Values from experiment

[lab-measured] Dy (P63/mmc, hcp): Néel temperature = 178 K